composition & method & activation energy of diffusion [kcal/mol] \\
\hline
Ni (for In, 1273 to 1663 K) & experiment & 64.6 \\
Fe2O3 (hematite, self-diffusion, for O, 1173 to 1523 K) & experiment & 77.9 \\
Pb (for Sb, 461 to 588 K) & experiment & 22.2 \\
Cu (Cu alloy with 0-28.6 at% Zn, for Zn, 914 to 1157 K) & experiment & 42 \\
U (Im-3m, γ (bcc), high-temperature linear part of Arrhenius plot, for Au) & experiment & 33.8 \\
Co (chemical diffusion, 0-15.2 at% Cr, for Cr, 1273 to 1573 K) & experiment & 60.6 \\
Ti (polycrystal, β, higher-energy term of two, for V, 1173 to 1818 K) & experiment & 57.2 \\
Cu0.696Zn0.304 (for Cu, 873 to 1173 K) & experiment & 41.9 \\
Fe (Im-3m, polycrystal, α, for W, 973 to 1058 K) & experiment & 70 \\
Zr (polycrystal, β, second of two listed Arrhenius terms, for Ce, 1153 to 1873 K) & experiment & 74.1 \\
W (polycrystal, for Nb, 1578 to 2640 K) & experiment & 137.6 \\
Ag0.874In0.126 (for Ag, 773 to 1173 K) & experiment & 37.4 \\
Cu0.55Zn0.45 (Im-3m, polycrystal, β, A2 bcc, for Cu, 909 to 1143 K) & experiment & 25 \\
CaSiO3 (α, preliminary data, for Ca) & experiment & 112 \\
Fe0.5Cr0.5 (for Fe, 1273 to 1473 K) & experiment & 68.7 \\
Ti (β, chemical diffusion, for H, 873 to 1273 K) & experiment & 6.64 \\